Experimental results

Cs0.4V0.4Cr1.6F6 (hexagonal tungsten bronze) | lab-measured | unit cell a = 7.39 Å, c = 7.52 Å
Pa (bc tetragonal) | lab-measured | unit cell a = 3.92 Å